Reported measurements

As measured, CdTe (maximum reported, 298 K) is found to have a hole mobility of 70 cm²/(V s).
SiC (298 K) was studied experimentally, and its hole mobility equals 48 cm²/(V s).
As measured, CuGa0.98Ti0.02S2 (film, 3.8e+12 carriers per cm³, chalcopyrite, p-type, Hall) is found to have a hole mobility of 40 cm²/(V s).
As measured, Si (typical values, 300 K) is found to have a hole mobility of 400 cm²/(V s).